Experimental results

composition, source, reflectance [%]
"Ag (at 2000 nm, polished surface)", lab-measured, 98
"Au (film, at 300 nm)", lab-measured, 38.6